Reported measurements

compound	activation energy of diffusion (measured) [kcal/mol]
Ni0.8701Mo0.1299 (for Co, 1323 to 1523 K)	66.5
U (γ, for La, 1123 to 1363 K)	55.7
Fe (Im-3m, α, paramagnetic range, for Fe, 1136 to 1172 K)	57.3
Ag0.9956Sn0.0044 (for Ag, 973 to 1123 K)	40.9